Experimental results

FeS (298 K) | lab-measured | standard entropy 14.1 cal/(mol K)
Bi2S3 (bismuthinite, 298 K) | lab-measured | standard entropy 47.9 cal/(mol K)
Ru (298.15 K) | lab-measured | standard entropy 6.839 cal/(mol K)
LaC2 (298 K) | lab-measured | standard entropy 17 cal/(mol K)
Re (298.15 K) | lab-measured | standard entropy 8.73 cal/(mol K)
MnF2 (298.15 K) | lab-measured | standard entropy 20.9 cal/(mol K)
Be2SiO4 (phenacite, 298 K) | lab-measured | standard entropy 15.4 cal/(mol K)
Fe7S8 (pyrrhotite, sulfur-rich, 298 K) | lab-measured | standard entropy 116.1 cal/(mol K)